The accepted value for the band gap of TlGaSnSe4 is 1.95 eV.

The band gap of GaMo3 is 0 eV, as it is metallic.

GaAs0.5Sb0.5's band gap is 0.81 eV.

The accepted value for the band gap of Tb4GaSbS9 is 2.44 eV.